Reported measurements

Experiment gives HfO2 (film, lower of two thresholds, phase not identified, photoconductivity threshold) a band gap of 5.6 eV.
Experiment gives ZnSe (cubic) a band gap of 2.6 eV.
Experiments find that Cs3Bi2I6Cl3 has a band gap of 2.07 eV.
Experiments find that Zn0.927Cd0.073O (film, single-crystal film grown by PLD) has a band gap of 2.99 eV.
Experiment gives ZnO (direct, 0 K) a band gap of 3.44 eV.
Experiments find that ZnS (F-43m, zincblende, direct) has a band gap of 3.75 eV.
Experiments find that MgBi2O6 (approximate, n-type conducting) has a band gap of 1.8 eV.
Experiments find that Cd0.85Zn0.15Te (F-43m, zincblende, direct, 300 K) has a band gap of 1.6 eV.
Experiment gives CdGeAs2 (I-42d, chalcopyrite, direct, electroreflectance, 300 K) a band gap of 0.57 eV.
Experiments find that CsBiS2 (β, CsSbS2 type) has a band gap of 1.43 eV.
Experiments find that AgGaGe3S8 (orthorhombic, after annealing) has a band gap of 2.9 eV.
Experiments find that InP (F-43m, zincblende, direct, cryogenic temperature) has a band gap of 1.42 eV.
Experiment gives PbS (Fm-3m, rock salt, direct, at zone edge along <111>, 290 K) a band gap of 0.41 eV.
Experiments find that As2Se3 (amorphous, approximate value) has a band gap of 1.7 eV.
Experiments find that Al0.3Ga0.7As (extrapolated to 0 K, 0 K) has a band gap of 1.9 eV.
Experiment gives GaAs (cubic, -43m) a band gap of 1.42 eV.